Experiment gives TiC (film, 293 K) a microindentation hardness of 3200 kgf/mm².
Experiment gives BN (cubic, 300 K) a microindentation hardness of 4600 kgf/mm².
Experiment gives NaMg3Al6(Si6O18)(BO3)3(OH)4 (dravite, natural, 10.12 wt% MgO, 0.72 wt% iron oxides) a microindentation hardness of 1214 kgf/mm².
Experiments find that Al2Cu has a microindentation hardness of 560 kgf/mm².
Experiment gives ZrN (bulk material, not coating) a microindentation hardness of 1500 kgf/mm².
Experiments find that TbB6 (100 g load) has a microindentation hardness of 2300 kgf/mm².
Experiment gives Al2Ca a microindentation hardness of 430 kgf/mm².
Experiment gives V70.1Cr4.9Si25 (Pm-3n, Cr3Si type) a microindentation hardness of 1440 kgf/mm².
Experiments find that CaB6 (Pm-3m, CaB6 type) has a microindentation hardness of 2700 kgf/mm².
Experiment gives CeSi2 (tetragonal) a microindentation hardness of 540 kgf/mm².
Experiments find that TiN0.87 (load 100 g) has a microindentation hardness of 1800 kgf/mm².
Experiments find that Mo2C (50-200 g load) has a microindentation hardness of 1479 kgf/mm².
Experiments find that WB2 (load 30 g) has a microindentation hardness of 2660 kgf/mm².
Experiments find that ZrC0.65 (load 50 g) has a microindentation hardness of 1870 kgf/mm².
Experiments find that HfC (Fm-3m, B1) has a microindentation hardness of 2600 kgf/mm².
Experiment gives KBr a microindentation hardness of 10 kgf/mm².
Experiment gives AgGaSe2 (I-42d, polycrystal, chalcopyrite) a microindentation hardness of 450 kgf/mm².
Experiment gives CuGe2P3 (F-43m, zinc blende, main phase of sample with 3-5% second phase) a microindentation hardness of 850 kgf/mm².
Experiments find that NiAl (cubic) has a microindentation hardness of 330 kgf/mm².
Experiments find that LaS has a microindentation hardness of 677 kgf/mm².
Experiments find that NbB (50 g load) has a microindentation hardness of 2195 kgf/mm².
Experiment gives Ce5Si3 a microindentation hardness of 597 kgf/mm².
Experiments find that B4C (50 gf load) has a microindentation hardness of 3700 kgf/mm².
Experiments find that KCl (Fm-3m, (100) face, rock-salt, bulk value) has a microindentation hardness of 11 kgf/mm².